HoRhSi (Pnma, TiNiSi type) | experimental | Néel temperature 8 K
ScMnO3 | experimental | Néel temperature 120 K
TlMnCl3 | experimental | Néel temperature 118 K
LuFeO3 | experimental | Néel temperature 623 K
Dy (hexagonal) | experimental | Néel temperature 179 K
NpS (NaCl type) | experimental | Néel temperature 20 K
ErCrO3 (orthorhombic perovskite) | experimental | Néel temperature 133 K
HoIn3 (Pm-3m, AuCu3 type) | experimental | Néel temperature 11 K
Fe2Mo3O8 | experimental | Néel temperature 60 K
MnS0.98 | experimental | Néel temperature 154 K
Ho0.9Dy0.1 (onset of helical order) | experimental | Néel temperature 135 K
UOTe | experimental | Néel temperature 162 K
Mg0.075Mn0.925TiO3 | experimental | Néel temperature 54 K
CeRuSiH (polycrystal, tetragonal, upper of two magnetic transitions, zero field) | experimental | Néel temperature 7.5 K
MnBi2Te4 (approximate) | experimental | Néel temperature 25 K
Na2CoGeO4 (approximate) | experimental | Néel temperature 3.5 K
LaMnO3 (Pnma, perovskite) | experimental | Néel temperature 140 K
DyAu2Si2 | experimental | Néel temperature 7.5 K
SrFeO2.86 | experimental | Néel temperature 50 K
CsNiCl3 (upper transition, to paramagnetic phase) | experimental | Néel temperature 4.85 K
GeV4S8 | experimental | Néel temperature 13 K
Dy0.8Ho0.2Sb (approximate) | experimental | Néel temperature 8.3 K
YMnO3 (orthorhombic, onset of incommensurate magnetic order) | experimental | Néel temperature 42 K
CrN | experimental | Néel temperature 287 K
CePd2Si2 (I4/mmm, ThCr2Si2 type) | experimental | Néel temperature 9 K
Mn0.9Pt1.1 | experimental | Néel temperature 903 K
MnWO4 (polycrystal, upper of two heat capacity peaks, other at 12.57 K) | experimental | Néel temperature 13.36 K
UOTe (P4/nmm, PbFCl type) | experimental | Néel temperature 160 K
Mn2P | experimental | Néel temperature 103 K
Fe2O3 (hematite, natural) | experimental | Néel temperature 948 K
Er | experimental | Néel temperature 80 K
TbH2 | experimental | Néel temperature 17 K